Some typical values of the forbidden gap are 3.15 eV for Cd₂GeO₄ and 0 eV for Ba₃Ir₄Ge₁₆.